Laboratory data

formula & method & magnetic order \\
\hline
NdCo4B & experiment & ferromagnetic \\
Sr2MnSbO6 (perovskite) & experiment & antiferromagnetic \\